## Ni2(OH)3Cl (P-3m1, α, C6 type)
Measured results
unit cell: a = 3.15 Å